- Li2B4O7 (along a): linear thermal expansion coefficient (experimental) 11.1 10⁻⁶/K
- Hg0.8Cd0.2Te (290 K): linear thermal expansion coefficient (experimental) 4.26 10⁻⁶/K
- SiC (ceramic, density 2.9 g/cm3, not fully dense): linear thermal expansion coefficient (experimental) 4.9 10⁻⁶/K
- ZnTe (F-43m, zincblende, 293 K): linear thermal expansion coefficient (experimental) 8.25 10⁻⁶/K
- Al23O27N5 (ceramic, γ-AlON, 303 to 1173 K): linear thermal expansion coefficient (experimental) 7.8 10⁻⁶/K
- NbB2 (mean coefficient): linear thermal expansion coefficient (experimental) 7.3 10⁻⁶/K
- Ti (P63/mmc, α (cph), along c, 301 to 428 K): linear thermal expansion coefficient (experimental) 5.6 10⁻⁶/K
- Se (along c, 288 to 328 K): linear thermal expansion coefficient (experimental) -17.9 10⁻⁶/K
- Ce2S3 (cubic): linear thermal expansion coefficient (experimental) 10.4 10⁻⁶/K
- Ca0.5Hf2(PO4)3 (powder, NZP type, along a, 298 to 1273 K): linear thermal expansion coefficient (experimental) -3.29 10⁻⁶/K
- C (polycrystal, graphite, pyrolytic graphite, highly oriented, along c): linear thermal expansion coefficient (experimental) 23.7 10⁻⁶/K
- FeOOH (goethite, along a, 298 K): linear thermal expansion coefficient (experimental) 13.8 10⁻⁶/K